Measured properties

| composition | refractive index, experimental |
|---|---|
| KCl (at 10600 nm, 298 K) | 1.5 |
| CeAsO4 (P21/c, at 589 nm, gasparite, monazite type, natural mineral, greatest principal value) | 1.9 |
| SiC (at 488 nm, hexagonal, in the basal plane, 298 K) | 2.7 |
| Al2O3 (at 589 nm, corundum, birefringent, single value) | 1.8 |
| K2CuCl4(H2O)2 (at 589 nm, in the basal plane, 298 K) | 1.6 |
| MgAl2O4 (Fd-3m, at 4000 nm, spinel) | 1.6 |
| Mo (at 405 nm, bulk sample) | 2.5 |
| SiC (at 193.7 nm, hexagonal, 298 K) | 4 |
| KCa4(Si4O10)2F(H2O)8 (at 589 nm, apophyllite, single value) | 1.5 |
| CaWO4 (I41/a, at 589 nm, scheelite, anisotropic crystal) | 1.9 |
| NaTmF4 (P-6, hexagonal, along c) | 1.5 |
| PbCl2 (film, approximate) | 2.2 |
| NH4Pt(NH3)Cl3 (least principal value) | 1.6 |
| InAs (zinc blende) | 3.2 |
| Ge (at 2800 nm) | 4.1 |
| ZnTe (at 700 nm, cubic (-43m)) | 2.9 |
| BeAl2O4 (at 750 nm, chrysoberyl, Cr-doped (alexandrite), along c) | 1.7 |
| ZnS (P63mc, at 360 nm, wurtzite, along c) | 2.7 |
| TiO2 (P42/mnm, rutile) | 2.6 |
| MnSO4(H2O)4 (at 589 nm, monoclinic, middle principal value) | 1.5 |
| NaBeCaSi2O6F (at 589 nm, leucophane, least principal value) | 1.6 |
| Sb2O3 (film, evaporated film, approximate) | 2.1 |
| K2CO3 (at 589 nm, monoclinic, anisotropic crystal, 298 K) | 1.5 |
| Sb2S3 (at 589 nm, least principal value) | 3.2 |
| CaCO3 (R-3c, at 450 nm, calcite, along c) | 1.5 |
| Al (film, at 546 nm, evaporated) | 0.82 |
| NaPO3(H2O)2 (at 589 nm, middle principal value) | 1.4 |
| Mn4Mg(AsO4)2(OH)4(H2O)4 (P21/c, at 589 nm, akrochordite, greatest principal value) | 1.7 |
| Mn (at 668 nm) | 2.6 |
| Al2O3 (R-3c, at 589 nm, corundum, ruby and sapphire) | 1.8 |
| CeO2 (film, at 550 nm, evaporated, substrate at 50 C) | 2.2 |
| Tl2Mn(SO4)2(H2O)6 (at 486.1 nm, greatest principal value) | 1.6 |